As measured, Sn2IF3 (against alpha-Sn, for Sn, 80 K) is found to have an isomer shift of 1.5 mm/s. As measured, IrF6 (193Ir 73 keV line, against 193Os/Os source, for Ir, 4.2 K) is found to have an isomer shift of 0.89 mm/s. SnF4 (relative to beta-Sn, mean of doublet, for Sn) was studied experimentally, and its isomer shift equals -3.1 mm/s. ZnS (F-43m, sphalerite, 1-5% Fe impurity, single peak, relative to metallic iron, for Fe, 300 K) was studied experimentally, and its isomer shift equals 0.66 mm/s. LaSr3Fe3O10 (I4/mmm, Ruddlesden-Popper n=3, relative to α-Fe, Fe3+ doublet, oxygen-deficient sites, for Fe) was studied experimentally, and its isomer shift equals 0.23 mm/s. As measured, K2OsO2(OH)4 (189Os 36.2 keV transition, relative to 189Ir metal source, for Os) is found to have an isomer shift of -0.82 mm/s. KFe3(SO4)2(OH)6 (powder, jarosite, relative to alpha-Fe; K-rich natural mineral, Aso mine, for Fe, 290 K) was studied experimentally, and its isomer shift equals 0.38 mm/s. As measured, Fe2O3 (powder, ε, orthorhombic, against metallic iron; Fe1 and Fe2 sites, for Fe, 298 K) is found to have an isomer shift of 0.36 mm/s. FeWO4 (ferberite, against metallic Fe; octahedral Fe2+, for Fe, 298 K) was studied experimentally, and its isomer shift equals 1.1 mm/s. AuGa2 (relative to Au in Pt (197Au, 77 keV), for Au) was studied experimentally, and its isomer shift equals 4.3 mm/s. BeSnF6 (relative to β-Sn, for Sn) was studied experimentally, and its isomer shift equals -3 mm/s. IBr (129I resonance, relative to ZnTe source, for I, 80 K) was studied experimentally, and its isomer shift equals 1.2 mm/s. Fe0.4Si0.3Mn0.3 (powder, average over hyperfine field distribution, relative to alpha-Fe at room temperature, for Fe, 77 K) was studied experimentally, and its isomer shift equals 0.27 mm/s. As measured, Fe3O4 (magnetite, relative to alpha-Fe, sextet 2, natural mineral, for Fe, 298 K) is found to have an isomer shift of 0.65 mm/s. As measured, Rb2TeCl6 (relative to ZnTe, 125Sb(Cu) source, for Te, 78 to 80 K) is found to have an isomer shift of 1.7 mm/s. Re (relative to Ta metal; dilute 181W/181Ta impurity in Re host, used as source, for Ta, 298 K) was studied experimentally, and its isomer shift equals -14 mm/s. As measured, XeF2 (solid, relative to xenon clathrate, for Xe, 4.2 K) is found to have an isomer shift of 0.1 mm/s. FeS (relative to stainless steel, octahedral Fe2+, includes second-order Doppler shift, for Fe) was studied experimentally, and its isomer shift equals 0.9 mm/s. Fe2O3 (R-3c, hematite, against metallic Fe; extremely thin surface layer on ferrihydrite, for Fe, 298 K) was studied experimentally, and its isomer shift equals 0.36 mm/s. As measured, Ca2AlFeO5 (powder, brownmillerite, against metallic iron, magnetic site 1 (larger field), for Fe, 298 K) is found to have an isomer shift of 0.33 mm/s. As measured, Fe (Fm-3m, powder, fcc γ, relative to α-Fe at room temperature; γ-Fe phase in ball-milled Cu-30 at% Fe, for Fe, 298 K) is found to have an isomer shift of -0.06 mm/s. As measured, Fe2O3 (γ, against Cr; B site, for Fe, 300 K) is found to have an isomer shift of 0.55 mm/s. Fe9O3(Si6O17)(OH)5 (P21/c, deerite, vs alpha-Fe; Fe3+ doublet; natural sample, minor Mg, Al, for Fe, 375 K) was studied experimentally, and its isomer shift equals 0.56 mm/s. FeCr2O4 (Fd-3m, normal spinel, relative to sodium nitroprusside, Fe2+ on A sites, for Fe) was studied experimentally, and its isomer shift equals 1.1 mm/s.